Reported measurements

Experiment gives PH3 a melting point of -134 °C.

Experiments find that XeF6 (solid) has a melting point of 50 °C.